## Sr2Nd8(SiO4)6O2 (P63/m, apatite)
Experimental results
unit cell: a = 9.57 Å, c = 7.09 Å

## HoCo3H4.2
Experimental results
unit cell: a = 5.25 Å, c = 26.32 Å